Na (Im-3m, bcc, from data between half the Debye temperature and the Debye temperature, calorimetric) | measured | Debye temperature 160 K
UNiGa (calorimetric) | measured | Debye temperature 290 K
Fe (calorimetric) | measured | Debye temperature 432 K
NbSi2 (film, from parallel-resistor fit to resistivity curve, resistivity) | measured | Debye temperature 545 K